[experimental] WO3 (Pc): ferroelectric Curie temperature = -40 °C
[experimental] CaBi2Nb2O9 (Aurivillius bismuth-layered): ferroelectric Curie temperature = 936 °C
[experimental] Sr0.75Ba0.25Nb2O6 (tetragonal tungsten bronze, approximate, broad relaxor transition): ferroelectric Curie temperature = 60 °C
[experimental] Pb(Zn0.3Nb0.6Ti0.1)O3 (perovskite, relaxor, below permittivity maximum): ferroelectric Curie temperature = 150 °C
[experimental] Pb2ScNbO6 (perovskite, relaxor, permittivity maximum): ferroelectric Curie temperature = 90 °C
[experimental] Pb0.92La0.08(Zr0.65Ti0.35)0.98O3 (ceramic): ferroelectric Curie temperature = 130 °C
[experimental] Pb0.88La0.12(Zr0.4Ti0.6)0.97O3 (ceramic, temperature of dielectric constant maximum): ferroelectric Curie temperature = 145 °C
[experimental] TlTiOPO4: ferroelectric Curie temperature = 581 °C
[experimental] Ba0.9Sr0.1TiO3 (ceramic, diffuse maximum at 1 kHz, submicron grains): ferroelectric Curie temperature = 100 °C
[experimental] Ba0.85Ca0.15Zr0.05Ti0.95O3 (ceramic, from dielectric maximum, approximate): ferroelectric Curie temperature = 125 °C
[experimental] Gd2(MoO4)3 (β, approximate; improper ferroelectric, metastable phase): ferroelectric Curie temperature = 160 °C
[experimental] BaBi3Ti2NbO12: ferroelectric Curie temperature = 270 °C
[experimental] Pb(Zr0.9Ti0.1)O3 (film, rhombohedral): ferroelectric Curie temperature = 260 °C
[experimental] Ba0.856Ca0.144Ti0.9168Hf0.0832O3 (ceramic, rhombohedral-tetragonal phase boundary): ferroelectric Curie temperature = 102 °C
[experimental] BaTiO3 (tetragonal): ferroelectric Curie temperature = 123 °C
[experimental] Ba4.23Na1.77Nb9.77Ti0.23O30: ferroelectric Curie temperature = 510 °C